Values from experiment

La7Rh3 (P63mc, D10_2 type) was studied experimentally, and its unit cell equals a = 10.14 Å, c = 6.43 Å. AgInGeSe4 (tetragonal) was studied experimentally, and its unit cell equals a = 5.76 Å, c = 10.81 Å. As measured, CdPr(LiF4)2 (scheelite) is found to have a unit cell of a = 5.18 Å, c = 10.82 Å. As measured, (SnS)1.20TiS2 (triclinic misfit layer, TiS2 sublattice of misfit compound) is found to have a unit cell of a = 3.41 Å, b = 5.83 Å, c = 23.29 Å. As2O3 (claudetite) was studied experimentally, and its unit cell equals a = 5.34 Å, b = 12.98 Å, c = 4.54 Å. Ba6Ru2Na2Mn2O17 (P63/mmc, 12H) was studied experimentally, and its unit cell equals a = 5.83 Å, c = 29.53 Å. As measured, TbO1.809 (triclinic) is found to have a unit cell of a = 13.8 Å, b = 16.2 Å, c = 12.1 Å. As measured, CuFe2S3 (F-43m, intermediate solid solution, cubic) is found to have a unit cell of a = 5.27 Å. As measured, Sr5(PO4)3OH (apatite) is found to have a unit cell of a = 9.74 Å, c = 7.26 Å. HgAl2Se4 (I-4, defect chalcopyrite, 298 K) was studied experimentally, and its unit cell equals a = 5.69 Å, c = 10.7 Å. Fe (298 K) was studied experimentally, and its unit cell equals a = 2.87 Å. As measured, UAl4 (body-centred orthorhombic) is found to have a unit cell of a = 4.41 Å, b = 6.27 Å, c = 13.71 Å. LaNi4.90Fe0.10 (P6/mmm, powder, CaCu5 type, mechanically alloyed, annealed 600 °C in Ar) was studied experimentally, and its unit cell equals a = 5.01 Å, c = 3.98 Å. As measured, Fe2TiO4 (Fd-3m, ulvospinel, inverse spinel, approximate) is found to have a unit cell of a = 8.5 Å. ScO(OH) (gamma, lepidocrocite type) was studied experimentally, and its unit cell equals a = 13.01 Å, b = 4.01 Å, c = 3.24 Å. NaAlSi3O8 (powder, high-temperature triclinic albite, synthetic) was studied experimentally, and its unit cell equals a = 8.17 Å, b = 12.88 Å, c = 7.12 Å. As measured, K2ReH9 (P-62m) is found to have a unit cell of a = 9.61 Å, c = 5.51 Å. As measured, Mg2NF (I41/amd, powder, tetragonal) is found to have a unit cell of a = 4.19 Å, c = 10.04 Å. As measured, Fe3Al (Fm-3m, DO3, quoted for 25-35 at.% Al) is found to have a unit cell of a = 5.78 Å. WSe2 (hexagonal) was studied experimentally, and its unit cell equals a = 3.29 Å, c = 12.95 Å. As measured, Np (P4212, β, high-temperature phase, above 280 C) is found to have a unit cell of a = 4.88 Å, c = 3.39 Å. As measured, WO3 (monoclinic) is found to have a unit cell of b = 7.53 Å. AgPO3 (monoclinic) was studied experimentally, and its unit cell equals a = 11.86 Å, b = 6.06 Å, c = 7.31 Å. As measured, Lu4Os7Ge6 (Im-3m, U4Re7Si6 type) is found to have a unit cell of a = 8.28 Å. BaKP3O9(H2O)1 was studied experimentally, and its unit cell equals a = 7.34 Å, b = 17.77 Å, c = 7.18 Å. MgTlP3O9 was studied experimentally, and its unit cell equals a = 7.18 Å, b = 12.05 Å, c = 9.33 Å. Ca3Co2O6 (R-3c, K4CdCl6 type) was studied experimentally, and its unit cell equals a = 9.08 Å, c = 10.38 Å. As measured, Mg0.9Fe0.1SiO3 (powder, majorite garnet, nominal composition, some Fe3+, trace stishovite) is found to have a unit cell of a = 11.53 Å. As measured, RbTiOAsO4 (298 K) is found to have a unit cell of a = 13.26 Å, b = 6.68 Å, c = 10.77 Å. NpOS (P4/nmm, tetragonal) was studied experimentally, and its unit cell equals a = 3.82 Å, c = 6.65 Å. TiS3 (monoclinic) was studied experimentally, and its unit cell equals a = 4.99 Å. BaYb0.5Ta0.5O3 (perovskite, cubic or pseudocubic cell) was studied experimentally, and its unit cell equals a = 4.17 Å.